Laboratory data

[experimental] NaCl: melting point = 792 °C
[experimental] CoSb: melting point = 1202 °C
[experimental] V2O5: melting point = 675 °C
[experimental] MgAl2O4 (spinel, congruent): melting point = 2135 °C
[experimental] Ti: melting point = 1690 °C
[experimental] LiOH: melting point = 477 °C
[experimental] SnBr4 (orthorhombic): melting point = 31 °C
[experimental] HgCl2: melting point = 275 °C
[experimental] ScBr3: melting point = 960 °C
[experimental] NiS: melting point = 996 °C
[experimental] Te3Cl2 (incongruent (peritectic)): melting point = 239 °C
[experimental] GeO2 (low-quartz): melting point = 1116 °C
[experimental] Ba(ClO3)2 (melts with decomposition): melting point = 414 °C
[experimental] Na2CrO4 (hexagonal): melting point = 792 °C
[experimental] Na2MoO4: melting point = 690 °C
[experimental] CrO3 (196 C also reported): melting point = 187 °C